For Rh₃Y₇, the forbidden gap is zero.

BaRh₂ has a forbidden gap of 0 eV. It is a metal.